Task: give the experimental result for MgAl2O4 (Fd-3m, spinel).
Answer: longitudinal speed of sound 9.712 km/s

Task: give the experimental result for Al (solid, probably near melting point).
Answer: longitudinal speed of sound 5.7 km/s

Q: What longitudinal speed of sound has been measured for NaI (Fm-3m, polycrystal, NaCl structure, derived from elastic constants and density, VRH average)?
A: 2.731 km/s.

Q: What longitudinal speed of sound has been measured for Ag3AsS3 (proustite, quasi-longitudinal, along [010], 293 K)?
A: 2.98 km/s.